Q: What superconducting temperature has been measured for Nb?
A: 9.4 K.